{"formula": "BeBr2", "source": "lab-measured", "melting point [K]": 763}
{"formula": "H2Se (I)", "source": "lab-measured", "melting point [K]": 207}
{"formula": "LiCl", "source": "lab-measured", "melting point [K]": 887}
{"formula": "PbBr2", "source": "lab-measured", "melting point [K]": 644}
{"formula": "PrSn3", "source": "lab-measured", "melting point [K]": 1420}
{"formula": "B4C", "source": "lab-measured", "melting point [K]": 2720}
{"formula": "Gd", "source": "lab-measured", "melting point [K]": 1570}
{"formula": "Pd (Fm-3m, fcc)", "source": "lab-measured", "melting point [K]": 1820}
{"formula": "MgTlP3O9 (incongruent)", "source": "lab-measured", "melting point [K]": 1030}
{"formula": "I2 (orthorhombic)", "source": "lab-measured", "melting point [K]": 387}
{"formula": "MoF6 (bcc)", "source": "lab-measured", "melting point [K]": 291}
{"formula": "BiCs(PO3)4", "source": "lab-measured", "melting point [K]": 853}
{"formula": "MgSiO3 (protoenstatite)", "source": "lab-measured", "melting point [K]": 1840}
{"formula": "Pr (β)", "source": "lab-measured", "melting point [K]": 1210}
{"formula": "Bi2O3 (cubic)", "source": "lab-measured", "melting point [K]": 1100}
{"formula": "Dy (β)", "source": "lab-measured", "melting point [K]": 1680}
{"formula": "Ce (δ, bcc)", "source": "lab-measured", "melting point [K]": 1070}
{"formula": "TiC (Fm-3m, rock salt)", "source": "lab-measured", "melting point [K]": 3430}
{"formula": "V2O5", "source": "lab-measured", "melting point [K]": 938}
{"formula": "BBr3", "source": "lab-measured", "melting point [K]": 226}
{"formula": "KAlSi2O6 (cubic)", "source": "lab-measured", "melting point [K]": 1960}
{"formula": "Ba8Ga16Si30 (Pm-3n, type-I clathrate)", "source": "lab-measured", "melting point [K]": 1380}
{"formula": "NiI2 (R-3m, CdCl2 type)", "source": "lab-measured", "melting point [K]": 1070}
{"formula": "MgSO4(H2O)11 (meridianiite, incongruent, to MgSO4(H2O)7 and liquid)", "source": "lab-measured", "melting point [K]": 275}